{"formula": "W ((110) face, desorption activation energy at zero coverage, tightly bound atomic state, for N2)", "source": "experimental", "heat of adsorption [kcal/mol]": 79}
{"formula": "GaAs (low coverage, below about 0.2 monolayer, for Cs)", "source": "experimental", "heat of adsorption [kcal/mol]": 60}
{"formula": "C (powder, graphite, graphitized carbon black, isosteric heat, for cis-oct-2-ene)", "source": "experimental", "heat of adsorption [kcal/mol]": 11.6}
{"formula": "Ni ((100) face, binding energy per H atom, relative to atomic H, for H)", "source": "experimental", "heat of adsorption [kcal/mol]": 64.6}
{"formula": "Ni ((111) face, per H atom, atomic hydrogen chemisorption energy, for H)", "source": "experimental", "heat of adsorption [kcal/mol]": 63}
{"formula": "Ir (per O atom relative to free atom, averaged, densest face, for O)", "source": "experimental", "heat of adsorption [kcal/mol]": 92}
{"formula": "Ir ((111) face, binding energy of adsorbate to surface, for H)", "source": "experimental", "heat of adsorption [kcal/mol]": 63}
{"formula": "C (graphite, differential heat for first molecules, at active spots, for H2)", "source": "experimental", "heat of adsorption [kcal/mol]": 1.8}